Experimental results

[experimental] Na6Mg(B6O7(OH)6)4(H2O)10 (P21/c, at 589 nm, rivadavite, greatest principal value): refractive index = 1.497
[experimental] Na2Mn8(Si11AlO29)(OH)7(H2O)11 (at 589 nm, eggletonite, middle principal value): refractive index = 1.606
[experimental] Co (at 2480 nm, along c): refractive index = 4.41
[experimental] BeMg(AlO2)4 (at 589 nm, middle principal value): refractive index = 1.724
[experimental] Al (at 632.8 nm, 298 K): refractive index = 1.4482
[experimental] Fe2Al3Si5AlO18 (at 589 nm, cordierite, greatest principal value): refractive index = 1.574
[experimental] Al2O3 (R-3c, at 589 nm, sapphire, birefringence ignored, isotropic approximation, 298 K): refractive index = 1.76
[experimental] SiO2 (at 486 nm, α-quartz, along c): refractive index = 1.559